Laboratory data

[experimental] Na0.5Bi0.5Ti0.99Mn0.01O3 (film): breakdown field = 2310 kV/cm